Reported measurements

According to lab measurements, Zn has a heat of fusion of 1.84 kcal/mol. According to lab measurements, Re2O7 has a heat of fusion of 15.3 kcal/mol. In the laboratory, Ta shows a heat of fusion of 8.74 kcal/mol. In the laboratory, ZnBr2 shows a heat of fusion of 3.74 kcal/mol. According to lab measurements, VSi2 has a heat of fusion of 37.8 kcal/mol. In the laboratory, K2Si4O9 shows a heat of fusion of 11.7 kcal/mol.